- CrB (CrB type): thermal conductivity (measured) 20.1 W/(m K)